Experimental results

GaSb (cubic, 298 K) by measurement -> linear thermal expansion coefficient 6.7 10⁻⁶/K
TiO2 (P42/mnm, rutile, leading term of polynomial fit to data, in the basal plane, 273 K) by measurement -> linear thermal expansion coefficient 7.2 10⁻⁶/K
ZnO by measurement -> linear thermal expansion coefficient 4 10⁻⁶/K
Sm0.2Ce0.8O1.9 (ceramic, in air) by measurement -> linear thermal expansion coefficient 12 10⁻⁶/K
TiO2 (P42/mnm, rutile, in the basal plane, 313 K) by measurement -> linear thermal expansion coefficient 7.1 10⁻⁶/K
Hg (solid, in the basal plane) by measurement -> linear thermal expansion coefficient 38 10⁻⁶/K
TiC (mean value) by measurement -> linear thermal expansion coefficient 9 10⁻⁶/K
Cr (1000 K) by measurement -> linear thermal expansion coefficient 12 10⁻⁶/K
Al2O3 (R-3c, corundum, mean linear coefficient, alpha_1000) by measurement -> linear thermal expansion coefficient 8.6 10⁻⁶/K
V (873 K) by measurement -> linear thermal expansion coefficient 11 10⁻⁶/K
InSe (γ, in the basal plane, 50 to 300 K) by measurement -> linear thermal expansion coefficient 10 10⁻⁶/K
EuSe (Fm-3m, cubic) by measurement -> linear thermal expansion coefficient 13 10⁻⁶/K
Xe (solid, 100 K) by measurement -> linear thermal expansion coefficient 263 10⁻⁶/K
ZrMo2O8 (trigonal, along c, 473 to 973 K) by measurement -> linear thermal expansion coefficient 43 10⁻⁶/K
Be (298 to 873 K) by measurement -> linear thermal expansion coefficient 16 10⁻⁶/K
KGd(WO4)2 (monoclinic, reported values vary considerably, along b) by measurement -> linear thermal expansion coefficient 1.6 10⁻⁶/K